Experimental results

Ti (Im-3m, β, for Mn, 1673 to 1923 K) by measurement -> activation energy of diffusion 39.6 kcal/mol
Au (8.77 at% Ag in Au, for Ag, 1079 to 1290 K) by measurement -> activation energy of diffusion 37 kcal/mol